{"formula": "N (solid, at 298.15 K or the melting point, not 0 K)", "source": "lab-measured", "cohesive energy [eV per atom]": 4.9}
{"formula": "Xe (solid)", "source": "lab-measured", "cohesive energy [eV per atom]": 0.16}